formula, source, superconducting temperature [K]
"LiFeP (P4/nmm, anti-PbFCl structure, approximate)", measured, 6
"HgBa2CaCu2O6.21 (Hg1212, onset)", measured, 127